| composition | density [g/cm³], experimental |
|---|---|
| Fe3C (Pnma, cohenite (cementite), calculated from cell) | 7.68 |
| Cu0.5LaTe2 (Pbcm, orthorhombic) | 6.84 |
| SrTiO3 (Pm-3m, perovskite, cubic, 298 K) | 5.116 |
| P4O10 (H-form) | 2.3 |
| Mg1.75SiH0.5O4 (hydrous wadsleyite) | 3.31 |
| Be (initial density of shock-test sample) | 1.851 |
| Pb7Sb12S25 (P-1, robinsonite, calculated from cell) | 5.4 |
| RbIn(SO4)2(H2O)12 (alum) | 2.065 |
| BeO (P63mc, bromellite) | 3.009 |
| Li2SiF6(H2O)2 (285 K) | 2.3 |
| SiO2 (cristobalite, made from quartz glass, reheated 2 h at 1600 C, 298 K) | 2.326 |
| LiGaGe2S6 (orthorhombic, calculated from X-ray cell) | 2.9827 |
| Mg3(AsO4)2(H2O)8 (hoernesite, monoclinic) | 2.61 |
| W | 19.414 |
| ZnAl2O4 (Fd-3m, gahnite, specific gravity) | 4.6 |
| Th7S12 (P63/m, Th7S12 type, S/Th = 1.71) | 7.85 |
| CaF2 (Fm-3m, fluorite, given as specific gravity) | 3.18 |
| LiI (initial density of shock-compression sample) | 4.01 |
| SrHPO4 (288 K) | 3.544 |
| FeSiO3 (ferrosilite, orthorhombic) | 3.95 |
| LuYSiO5 (Ce-doped scintillator) | 6 |
| WOCl4 (I4, tetragonal) | 3.95 |
| Ni9As3O16 (aerugite, calculated from unit cell) | 5.95 |
| Na2Cu(SO4)2(H2O)2 (P21/c, kröhnkite, calculated from X-ray cell) | 2.913 |
| LaB6 (cubic, 298 K) | 4.76 |
| ThO2 (cubic, theoretical density) | 10 |
| PbSbO2Cl (nadorite, X-ray density) | 7.05 |
| TaN | 14.1 |
| KAl(SO4)2(H2O)11 (kalinite, monoclinic, specific gravity of mineral) | 1.75 |
| Fe2SiO4 (Pnma, olivine, from X-ray cell) | 4.402 |
| TlGaGeS4 (orthorhombic, calculated from X-ray cell) | 4.48 |
| Ca3SiO5 (alite) | 3.21 |